Values from experiment

As measured, MnO (298 K) is found to have a formation enthalpy of -385 kJ/mol.
N2H6Cl2 (Pa-3, cubic, 298.15 K) was studied experimentally, and its formation enthalpy equals -367 kJ/mol.
(NH4)2CrO4 was studied experimentally, and its formation enthalpy equals -1150 kJ/mol.
Mg5Ga2 (derived from measured fusion and liquid mixing enthalpies) was studied experimentally, and its formation enthalpy equals -48.53 kJ/mol.
NaI (298 K) was studied experimentally, and its formation enthalpy equals -288.22 kJ/mol.
As measured, Al2SiO5 (Pnma, sillimanite) is found to have a formation enthalpy of -2589.1 kJ/mol.
As measured, CrSi2 (hexagonal, 298 K) is found to have a formation enthalpy of -79.9 kJ/mol.
Ag0.848Sn0.152 (ζ, 298 K) was studied experimentally, and its formation enthalpy equals -2.82 kJ/mol.